Task: give the experimental result for CaTiO3 (orthorhombic perovskite, 298 K).
Answer: unit cell a = 5.37 Å, b = 7.64 Å, c = 5.44 Å